Values from experiment

formula & method & unit cell \\
\hline
Ni10P3Sn (Ni10P3Sn type, annealed at 850 °C, in Ni-P-Sn multiphase sample) & experiment & c = 9.635 Å \\
NiTe (P63/mmc, NiAs type) & experiment & a = 3.95 Å, c = 5.36 Å \\
BaCa2MgSi2O8 (P-3, powder) & experiment & a = 5.427 Å, c = 6.795 Å \\
CdSe (P63mc, wurtzite, 298 K) & experiment & a = 4.298 Å, c = 7.015 Å \\
Zn (hcp) & experiment & a = 2.66 Å, c = 4.96 Å \\
Ce3B2N4 (orthorhombic) & experiment & a = 3.562 Å \\
Co11Ga3La6 (I4/mcm) & experiment & a = 8.166 Å, c = 23.132 Å \\
LaAlO3 (perovskite, pseudo-cubic cell, 298 K) & experiment & a = 3.791 Å \\
Cu13La5Se14 (orthorhombic, Cu13La5Se14 type) & experiment & a = 7.74 Å, b = 24.67 Å, c = 7.01 Å \\
Al4Ce (I4/mmm, body-centred tetragonal) & experiment & a = 4.37 Å \\
ZnGeN2 (orthorhombic) & experiment & a = 6.44 Å, b = 5.45 Å, c = 5.19 Å \\
Nd2O2SO4 (powder, orthorhombic) & experiment & a = 4.225 Å \\
Ti3Au (Pm-3n, A15) & experiment & a = 5.089 Å \\
Zn3Cl6(H2O)4 & experiment & a = 6.29 Å, b = 12.82 Å, c = 15.94 Å \\
BaPt4Ge12 (Im-3, filled skutterudite) & experiment & a = 8.684 Å \\
YCo2.9Ga2.1 (HoNi2.6Ga2.4 type) & experiment & a = 8.798 Å, c = 4.055 Å \\
La2Ni2O5 & experiment & a = 7.843 Å, b = 7.799 Å, c = 7.472 Å \\
Mn2SiS4 (orthorhombic) & experiment & a = 12.65 Å \\
Al(OH)3 (doyleite) & experiment & a = 5.002 Å, b = 5.175 Å, c = 4.982 Å \\
FeS (P63/mmc, NiAs type, given for 50-53 at% S) & experiment & a = 3.44 Å \\
Pd17Se15 (cubic, Rh17S15 type) & experiment & a = 10.606 Å \\
AgInSe2 (298 K) & experiment & a = 6.09 Å \\
MgFe2O4 (Fd-3m, polycrystal, spinel, quenched from 1200 C) & experiment & a = 8.376 Å \\
CaCO3 (R-3c, calcite) & experiment & a = 4.99 Å, c = 17.1 Å \\